SrAuSi3
Forbidden gap: 0 eV

Rb2Au2Cd2S4
Forbidden gap: 2.81 eV